Experiment gives HgBr (298 K) a formation enthalpy of -24.7 kcal/mol.

Experiment gives CaCl2(CaO)3 (298 K) a formation enthalpy of -654 kcal/mol.